Li (first of two exponential terms, 6Li tracer, for Li, 220 to 454 K) | measured | activation energy of diffusion 53 kJ/mol